## CuS (2p3/2, for Cu)
Experimental results
core-level binding energy: 932.2 eV

## Rb (3s, for Rb)
Experimental results
core-level binding energy: 326.7 eV

## Cs (5p, for Cs)
Experimental results
core-level binding energy: 12 eV

## CaCO3 (film, 2p3/2, surface contamination on Ti-Fe multilayer, for Ca)
Experimental results
core-level binding energy: 347.2 eV